Experimental results

S (S6) was studied experimentally, and its density equals 2.2 g/cm³.
As measured, BaCO3 (orthorhombic, given as specific gravity) is found to have a density of 4.3 g/cm³.
As measured, Zn0.6Cu0.4Cr0.5Gd0.08Fe1.42O4 (Fd-3m, powder, cubic spinel, X-ray density) is found to have a density of 5.5 g/cm³.
LaH3 (powder) was studied experimentally, and its density equals 5.1 g/cm³.
CuAlSnS4 (Fd-3m, spinel) was studied experimentally, and its density equals 4.2 g/cm³.
La3Ga5.5Nb0.5O14 (langanite) was studied experimentally, and its density equals 6 g/cm³.
Cu2(OH)AsO4 (P21/c, olivenite) was studied experimentally, and its density equals 4.5 g/cm³.
As measured, Ca1.097Al21.94O34 (β-Al2O3) is found to have a density of 3.2 g/cm³.